Laboratory data

compound	density (experimental) [g/cm³]
Nd2O2S (293 K)	6.46
K2ReF8	4.35
Sn (specific gravity of solid metal)	7.3
SiC (ceramic, hot-pressed, <1% porosity)	3.2
Ag (approximate value, 373 K)	10.6
CuCrSnSe4 (Fd-3m, spinel)	5.962
NaNO3 (nitratine, 298 K)	2.26
Al13Co4 (Pmn21, orthorhombic)	3.966
RbHSO4 (Cmme, orthorhombic)	2.892
CaCO3 (Pnma, vaterite, orthorhombic cell, Pbnm setting)	2.654
Pb2U5O17(H2O)4 (curite)	7.26
Rb2ThO3 (rhombohedral, experimental density)	6.2
Ar (cubic, 76.8 K)	1.6451
Se (amorphous, 298 K)	4.285
Cu2ZnGeS4 (orthorhombic, calculated from X-ray cell)	4.35
Au0.78Cu0.22 (coinage gold, 91.67 Au 8.33 Cu by weight)	17.72
C (Fd-3m, diamond, natural mineral, 298 K)	3.5154
Ge4Bi2Te7 (cubic, metastable, highly disordered)	6.807
Cr2O3 (R-3c, Fe2O3 type)	5.215
Al2O3 (whisker, 293 K)	4
AgGaGe1.5Se5 (orthorhombic, calculated from X-ray cell)	5.122
TiO2 (I41/amd, anatase)	3.84
CuH (P63mc, wurtzite (B4))	6.38
CaMoO4 (powellite, 298 K)	4.255
Na2S2O3(H2O)5 (P21/c)	1.729
P (white, cubic, 293 K)	1.83
Cs2HgSn3S8 (orthorhombic, calculated from X-ray cell)	4.231
Mg2NF (I41/amd, powder, tetragonal, X-ray density)	3.07
V2GaC (P63/mmc, theoretical density from lattice parameters)	6.39
Ti2GaN (hexagonal, calculated from lattice parameters)	5.73
Tl2O3 (cubic, 293 K)	10
Si3N4 (ceramic, engine ceramic)	3.2